Experimental results

Q: What density has been measured for CuAl6(PO4)4(OH)8(H2O)4 (turquoise, specific gravity of natural mineral)?
A: 2.7 g/cm³.

Task: give the experimental result for Pb (commercial purity, from specific gravity).
Answer: density 11.35 g/cm³

Q: What density has been measured for Mg2FeH6?
A: 2.74 g/cm³.

Q: What density has been measured for Cr3Si?
A: 6.429 g/cm³.